Reported measurements

Task: give the experimental result for NbCl5.
Answer: heat of fusion 37 kJ/mol

Q: What heat of fusion has been measured for Cu?
A: 13 kJ/mol.